{"formula": "HgS (F-43m, metacinnabar, sphalerite type, X-ray density)", "source": "experimental", "density [g/cm³]": 7.633}
{"formula": "Al2Si2O5(OH)4 (kaolinite)", "source": "experimental", "density [g/cm³]": 2.62}